{"formula": "Ce (298.15 K)", "source": "lab-measured", "heat capacity [J/(mol K)]": 27}
{"formula": "C (Fd-3m, diamond, 306 K)", "source": "lab-measured", "heat capacity [J/(mol K)]": 6.6}
{"formula": "Be (mean over range, 273 to 373 K)", "source": "lab-measured", "heat capacity [J/(mol K)]": 16}
{"formula": "TaB (Cmcm, CrB type)", "source": "lab-measured", "heat capacity [J/(mol K)]": 47}